Laboratory data

Na2CO3 by measurement -> heat of fusion 29.71 kJ/mol
Bi2S3 by measurement -> heat of fusion 78.24 kJ/mol
AgBr by measurement -> heat of fusion 8.8 kJ/mol
TaBr5 by measurement -> heat of fusion 45.64 kJ/mol
I2 (orthorhombic) by measurement -> heat of fusion 15.77 kJ/mol
Se (metallic) by measurement -> heat of fusion 6.28 kJ/mol
Cu2O (cuprite) by measurement -> heat of fusion 64.8 kJ/mol
FeCl3 by measurement -> heat of fusion 38.28 kJ/mol
Li2BeF4 by measurement -> heat of fusion 44 kJ/mol
Zn (P63/mmc, A3) by measurement -> heat of fusion 7.1 kJ/mol
Bi2Te3 by measurement -> heat of fusion 120.5 kJ/mol
Cu by measurement -> heat of fusion 12.97 kJ/mol